Laboratory data

Measurements on Ir ((111) face, fcc, maximum, initial low coverage, for Xe) yield a heat of adsorption of 7.5 kcal/mol. By experiment, one obtains for Mn (film, for H2) a heat of adsorption of 12 kcal/mol. Measurements on Fe (film, constant with coverage, immobile layer, for H2, 90 K) yield a heat of adsorption of 32 kcal/mol. Measurements on Cu (catalyst, initial heat, probably non-selective adsorption, for O2, 273 to 293 K) yield a heat of adsorption of 90 kcal/mol. By experiment, one obtains for C (powder, graphite, graphitized carbon black Sterling FTG, isosteric, zero coverage, for C3H8) a heat of adsorption of 6.1 kcal/mol. By experiment, one obtains for W (initial heat, low coverage, for H2) a heat of adsorption of 45 kcal/mol. Measurements on Rb0.63Na0.29(AlO2)(SiO2)1.31 (zeolite X, zero coverage, evacuated at 400 C, partly decationized, for C2H6) yield a heat of adsorption of 6.6 kcal/mol. By experiment, one obtains for Cr2O3 (chemisorption, for C2H4) a heat of adsorption of 11 kcal/mol. Measurements on Ag ((110) face, isosteric, physisorption, zero coverage, for Xe) yield a heat of adsorption of 6.1 kcal/mol. By experiment, one obtains for Ta (film, chemisorption, low coverage, for H2, 298 K) a heat of adsorption of 45 kcal/mol. By experiment, one obtains for Mo (film, initial value, falls with coverage, for O2, 77 K) a heat of adsorption of 170 kcal/mol. By experiment, one obtains for Ag ((110) face, low coverage, molecular adsorption, for CO) a heat of adsorption of 6.5 kcal/mol. By experiment, one obtains for C (powder, graphite, isosteric, zero-coverage limit, graphitized carbon black, for Xe, 297 to 403 K) a heat of adsorption of 3.9 kcal/mol. Measurements on Au (gas phase, for C2H4) yield a heat of adsorption of 21 kcal/mol. By experiment, one obtains for Cr2O3 (chemisorption, for N2, 82 to 195 K) a heat of adsorption of 6.8 kcal/mol. By experiment, one obtains for Ni ((110) face, metal-N bond energy, per N atom relative to free N atoms, for N) a heat of adsorption of 137 kcal/mol.